Table 4. Band gap of some solids
Material	$E_g$ (eV)
MoB	0
Mo8P5	0